{"formula": "Ca2AlFeO5 (at 671 nm, brownmillerite, lithium light, middle principal value)", "source": "measured", "refractive index": 2.01}
{"formula": "ZnS (ceramic, at 10000 nm, optical ceramic grade PO-2, 293 K)", "source": "measured", "refractive index": 2.2006}
{"formula": "CsI", "source": "measured", "refractive index": 1.82}
{"formula": "LiTaO3 (R3c, at 4000 nm, in the basal plane, 298 K)", "source": "measured", "refractive index": 2.0335}
{"formula": "K2CrO4 (at 589 nm, middle principal value)", "source": "measured", "refractive index": 1.7254}
{"formula": "NH4H2PO4 (at 600 nm, in air, along c)", "source": "measured", "refractive index": 1.478}
{"formula": "Ca2B5O9Cl(H2O) (at 589 nm, parahilgardite, single listed value)", "source": "measured", "refractive index": 1.636}
{"formula": "Mg3(BO3)2 (Pnnm, at 589 nm, kotoite, greatest principal value)", "source": "measured", "refractive index": 1.673}
{"formula": "CuCl (F-43m, at 5300 nm, zincblende)", "source": "measured", "refractive index": 1.895}
{"formula": "Fe2Al4Si2O10(OH)4 (C2/c, at 589 nm, chloritoid, greatest principal value)", "source": "measured", "refractive index": 1.732}
{"formula": "Na3AlF6 (film, at 550 nm, evaporated)", "source": "measured", "refractive index": 1.35}
{"formula": "C (Fd-3m, at 486 nm, diamond)", "source": "measured", "refractive index": 2.44}
{"formula": "KBr (at 706.52 nm, 295 K)", "source": "measured", "refractive index": 1.5524}
{"formula": "ZnS (in the THz range)", "source": "measured", "refractive index": 2.88}
{"formula": "NH4NO3 (at 589 nm, tetragonal, least principal value)", "source": "measured", "refractive index": 1.509}
{"formula": "RbMnCl3 (P63/mmc, at 579.1 nm, hexagonal, along c)", "source": "measured", "refractive index": 1.7062}